Experiments find that Na2Ca2Si3O9 (at 589 nm, along c) has a refractive index of 1.599.
Experiments find that Al2Si2O5(OH)4 (at 589 nm, kaolinite, mean of the principal indices) has a refractive index of 1.56.
Experiments find that ZrF4 (at 589 nm, monoclinic) has a refractive index of 1.59.
Experiments find that ZnO (at 450 nm, hexagonal (6mm), in the basal plane) has a refractive index of 2.106.
Experiments find that Be3Al2Si6O18 (at 589 nm, beryl, hydrothermal synthetic emerald, Cr-doped, along c) has a refractive index of 1.568.
Experiments find that Al2O3 (infrared optical material) has a refractive index of 1.76.
Experiments find that Cu (at 500 nm) has a refractive index of 1.031.
Experiments find that As2S3 (amorphous, at 1060 nm, 298 K) has a refractive index of 2.5.